Values from experiment

As measured, Os (400 K) is found to have a linear thermal expansion coefficient of 4.9 10⁻⁶/K.

As measured, W (273 to 773 K) is found to have a linear thermal expansion coefficient of 5 10⁻⁶/K.

SiC (F-43m, β, ZnS type) was studied experimentally, and its linear thermal expansion coefficient equals 4.5 10⁻⁶/K.

GaAs (F-43m, zincblende, 300 K) was studied experimentally, and its linear thermal expansion coefficient equals 5.8 10⁻⁶/K.

As measured, ZrO2 (ceramic, tetragonal, Y2O3-stabilised (Y-TZP), 303 to 873 K) is found to have a linear thermal expansion coefficient of 10 10⁻⁶/K.

As measured, H2O (ice, 23 K) is found to have a linear thermal expansion coefficient of -6.1 10⁻⁶/K.

As measured, Mo (linear term at 0 C of quadratic fit to measured length, 273 K) is found to have a linear thermal expansion coefficient of 5 10⁻⁶/K.

As measured, Mo (bcc, 298 K) is found to have a linear thermal expansion coefficient of 5.3 10⁻⁶/K.

Ba0.5Sr0.5Co0.8Fe0.2O3 (approximate) was studied experimentally, and its linear thermal expansion coefficient equals 20 10⁻⁶/K.

As measured, GaAs is found to have a linear thermal expansion coefficient of 5.9 10⁻⁶/K.

CaF2 (cubic) was studied experimentally, and its linear thermal expansion coefficient equals 20 10⁻⁶/K.

La2Ni0.5Cu0.5O4 (ceramic, apparent average in air, oxygen-nonstoichiometric, 900 to 1370 K) was studied experimentally, and its linear thermal expansion coefficient equals 14 10⁻⁶/K.

Bi (polycrystal, cast, 293 to 373 K) was studied experimentally, and its linear thermal expansion coefficient equals 13 10⁻⁶/K.

Er2(MoO4)3 (Pbcn, orthorhombic Sc2(WO4)3 type, average linear, 298 to 1073 K) was studied experimentally, and its linear thermal expansion coefficient equals -7.6 10⁻⁶/K.

SiO2 (amorphous, film) was studied experimentally, and its linear thermal expansion coefficient equals 0.28 10⁻⁶/K.

As measured, ZnO (P63mc, wurtzite, along c, 293 K) is found to have a linear thermal expansion coefficient of 2.8 10⁻⁶/K.

As measured, C (Fd-3m, diamond, 500 K) is found to have a linear thermal expansion coefficient of 2.3 10⁻⁶/K.

U (along b, 900 K) was studied experimentally, and its linear thermal expansion coefficient equals -25 10⁻⁶/K.

As measured, BN (F-43m, zinc blende, 300 K) is found to have a linear thermal expansion coefficient of 1.2 10⁻⁶/K.

As measured, Cu (873 K) is found to have a linear thermal expansion coefficient of 19 10⁻⁶/K.

Cu (ETP copper C11000) was studied experimentally, and its linear thermal expansion coefficient equals 18 10⁻⁶/K.

As measured, YBa2Cu3O7 (nominal oxygen content, along c, 298 to 873 K) is found to have a linear thermal expansion coefficient of 25 10⁻⁶/K.

Gd (P63/mmc, hcp, 298 to 773 K) was studied experimentally, and its linear thermal expansion coefficient equals 6.7 10⁻⁶/K.

As measured, MgO (ceramic, sintered, low porosity, 296 K) is found to have a linear thermal expansion coefficient of 12 10⁻⁶/K.